Values from experiment

Sm0.78Y0.22TiNbO6 (ceramic, microwave frequency) | measured | static permittivity 27.9
La3Ga5SiO14 (Ca3Ga2Ge4O14 type, in the basal plane) | measured | static permittivity 19.2
SrZr0.955Ti0.045O3 (ceramic, at 1.6 kHz, 293 K) | measured | static permittivity 36.1
ZnS (microwave frequency, 300 K) | measured | static permittivity 8.35
Ag3AsS3 (R3c, proustite, at 1-50 MHz, same in all directions, 300 K) | measured | static permittivity 21
PbMg0.29Nb0.58Ti0.13O3 (poled along <111>, along [111], 298 K) | measured | static permittivity 3107
LaGaO3 (perovskite, 298 K) | measured | static permittivity 25
Ba2NaNb5O15 (orthorhombic, Z-cut thickness-dilatational transducer plate, along c) | measured | static permittivity 32
Ca0.67Nd0.33Ti0.67Al0.33O3 (perovskite, at microwave frequency) | measured | static permittivity 41.98
LiCl (at 166 kHz) | measured | static permittivity 10.62
Ba0.85Ca0.1Sr0.05Zr0.1Ti0.9O3 (ceramic) | measured | static permittivity 2667
BeO (ceramic, at 1 MHz, 99.5% BeO, density 2.87 g/cm3) | measured | static permittivity 6.5